Experimental results

By experiment, one obtains for Bi2Sr2CuO6 (I4/mmm) a unit cell of c = 24.4 Å.